- BeO (ceramic, at 8.5 GHz, 393 K): static permittivity (measured) 6.64
- CaMg(CO3)2 (powder, dolomite, 60 Hz, 250 mesh powder in liquid): static permittivity (measured) 8.45
- YFeO3 (orthoferrite, at 299 GHz, along c, 300 K): static permittivity (measured) 25.4
- LiNbO3 (R3c, unclamped, congruent composition, along c): static permittivity (measured) 30
- Pb0.88La0.12(Zr0.40Ti0.60)0.97O3 (ceramic): static permittivity (measured) 1300
- SiO2 (in the basal plane): static permittivity (measured) 4.51
- Ca0.64La0.36Ti0.64Ga0.36O3 (perovskite, microwave frequency): static permittivity (measured) 46.5
- ZrO2 (film, grown by MOD, 298 K): static permittivity (measured) 25
- SiO2 (amorphous, vitreous silica): static permittivity (measured) 3.75
- Pb0.98Sr0.02ZrO3 (ceramic, orthorhombic perovskite, approximate): static permittivity (measured) 103
- Ca4MgNb4TiO17 (ceramic, microwave frequency): static permittivity (measured) 40.6
- SiO2 (amorphous, film, thermal oxide): static permittivity (measured) 3.9